Measured properties

According to lab measurements, Se (amorphous, 298 K) has an optical gap of 2.05 eV.
According to lab measurements, WO3 (mesoporous sample, from (αhν)^1/2 plot, UV-vis diffuse reflectance) has an optical gap of 2.65 eV.
According to lab measurements, Sb2Se3 (direct transitions, E perpendicular to c, approximate, transmission and reflection, 300 K) has an optical gap of 1.0 eV.
In the laboratory, Cu2O (film, indirect-transition plot, electrochemically grown film in alkaline solution, photocurrent spectroscopy) shows an optical gap of 2.3 eV.
According to lab measurements, Fe2O3 (R-3c, powder, hematite, diffuse reflectance) has an optical gap of 2.0 eV.
According to lab measurements, Sr(PO3)2 (amorphous, VUV transmission edge) has an optical gap of 6.8 eV.
According to lab measurements, BiSeI (light polarised E parallel to c) has an optical gap of 1.3 eV.
In the laboratory, CuIn0.52Al0.48Se2 (film) shows an optical gap of 1.67 eV.
According to lab measurements, C70 (absorption edge, approximate, undoped solid C70, optical absorption) has an optical gap of 1.4 eV.
According to lab measurements, Te (absorption edge, E parallel to c, optical transmission, along c) has an optical gap of 0.37 eV.
According to lab measurements, Ta2O5 (direct edge, optical absorption, 298 K) has an optical gap of 4.2 eV.
In the laboratory, TiO2 (film, mixed anatase-rutile film, direct-transition plot, pulsed laser deposited at 700 C, UV-vis Tauc plot) shows an optical gap of 3.12 eV.
According to lab measurements, ZnSe (film, direct, sputtered at 60 W, 37 nm thick, optical absorption Tauc plot) has an optical gap of 2.54 eV.
In the laboratory, Hg0.835Cd0.165Te (degenerate n-type, Burstein-Moss shifted, effective donors 4e16 cm-3, infrared transmission, 77 K) shows an optical gap of 0.08 eV.
In the laboratory, Li3GaN2 (optical absorbance) shows an optical gap of 4.15 eV.
According to lab measurements, As30Ge10S60 (amorphous, film, as-deposited, normal-incidence evaporation, Tauc plot) has an optical gap of 2.32 eV.
According to lab measurements, Hg0.835Cd0.165Te (degenerate n-type, Burstein-Moss shifted, effective donors 4e16 cm-3, infrared transmission, 300 K) has an optical gap of 0.14 eV.
In the laboratory, As2O3 (amorphous, approximate value, bulk glass) shows an optical gap of 5.0 eV.
According to lab measurements, V2O5 (orthorhombic, E parallel b, direct forbidden edge, along b) has an optical gap of 2.36 eV.
According to lab measurements, SnO2 (film, 1e+21 carriers per cm³, heavily doped with 1.5 mole % Sb) has an optical gap of 4.1 eV.
According to lab measurements, CdS (P63mc, film, wurtzite, direct, Al-doped, Al/Cd 0.10 in bath, Tauc plot from absorbance) has an optical gap of 2.36 eV.
According to lab measurements, Ti0.95Fe0.05O2 (I41/amd, film, anatase, nominal composition, UV-visible transmission) has an optical gap of 3.25 eV.
According to lab measurements, ZnSe (film, buffer layer in solar cell, from quantum efficiency edge, quantum efficiency) has an optical gap of 2.67 eV.
According to lab measurements, Ga0.6In0.4P (film, continuous film 3-3.5 nm thick on GaP(111), made by In ion implantation and annealing, optical absorption edge extrapolation) has an optical gap of 1.85 eV.
In the laboratory, ZnO (film, oxygen-deficient ZnOx, sprayed, hydrogen treated) shows an optical gap of 3.3 eV.
In the laboratory, ZnO (P63mc, film, wurtzite, annealed nanorod film on Pt-coated glass, 1 M NH4OH bath, UV-Vis reflectance Tauc plot) shows an optical gap of 3.22 eV.
According to lab measurements, GaP has an optical gap of 2.26 eV.
In the laboratory, Ga2O3 (β, light polarised E parallel to b, optical absorption, along b) shows an optical gap of 4.9 eV.
According to lab measurements, As2Te3 (amorphous, film, optical absorption) has an optical gap of 0.83 eV.
In the laboratory, ZnO (film, nanocrystalline film, direct, Urbach tail subtracted, optical absorption) shows an optical gap of 3.26 eV.
In the laboratory, B (R-3m, polycrystal, beta-rhombohedral, optical absorption) shows an optical gap of 1.5 eV.
According to lab measurements, CF (fluorographene, fluorinated graphene paper, approximate, optical transmission) has an optical gap of 3.1 eV.